Cu (given as conductivity) by measurement -> resistivity 1.72 μΩ cm
Al (273 K) by measurement -> resistivity 2.417 μΩ cm
W2C (β, 293 K) by measurement -> resistivity 81 μΩ cm
Ti45Nb40Si15 (amorphous) by measurement -> resistivity 170 μΩ cm
Ca (373 K) by measurement -> resistivity 5 μΩ cm
Ag (673 K) by measurement -> resistivity 3.77 μΩ cm
Ni (near room temperature, 298 K) by measurement -> resistivity 6.84 μΩ cm
In (bulk metal, 293 K) by measurement -> resistivity 8 μΩ cm
Mg (conductivity, 273 K) by measurement -> resistivity 4 μΩ cm
Au (given as conductivity, 293 K) by measurement -> resistivity 2.21 μΩ cm
MoSi2 (film, co-evaporated, annealed at ≤1000 C) by measurement -> resistivity 40 μΩ cm
Ni (film, electrodeposited, cobalt-free Watts bath, as deposited, 293 K) by measurement -> resistivity 7.44 μΩ cm
YBa2Cu3O6.9 (approximate, normal state, in the basal plane, 100 K) by measurement -> resistivity 60 μΩ cm
C (graphite, natural crystal, along c, 293 K) by measurement -> resistivity 5400 μΩ cm
Re by measurement -> resistivity 20.8 μΩ cm
Nb2N (hexagonal) by measurement -> resistivity 142 μΩ cm
As (grey) by measurement -> resistivity 30 μΩ cm
U (polycrystal, α, orthorhombic, 295 K) by measurement -> resistivity 25 μΩ cm
Au0.563Cu0.437 by measurement -> resistivity 14.2 μΩ cm
Ti (film) by measurement -> resistivity 60 μΩ cm
Li (ideal pure strain-free limit, residual resistivity subtracted, 273 K) by measurement -> resistivity 8.5 μΩ cm
Pt0.8308Pd0.1692 by measurement -> resistivity 20 μΩ cm
IrO2 (298 K) by measurement -> resistivity 30 μΩ cm
Ag (99.98% pure, 293 K) by measurement -> resistivity 1.6 μΩ cm
Ba (polycrystal, 80 K) by measurement -> resistivity 6.83 μΩ cm
V (polycrystal, 78.2 K) by measurement -> resistivity 2.6 μΩ cm
Cd (electrodeposit, 273 K) by measurement -> resistivity 6.83 μΩ cm
Sn (I41/amd, β (white tin), solid at melting point, 505 K) by measurement -> resistivity 22 μΩ cm
Cd (drawn, 73.15 K) by measurement -> resistivity 1.66 μΩ cm
Al88Mn12 (icosahedral, melt-spun ribbon, as quenched, 298 K) by measurement -> resistivity 55 μΩ cm
Ta (200 K) by measurement -> resistivity 8.68 μΩ cm
Os (soft, 293 K) by measurement -> resistivity 9.52 μΩ cm